Values from experiment

compound	magnetic order (experimental)
HoNi2B2C (coexists with superconductivity)	antiferromagnetic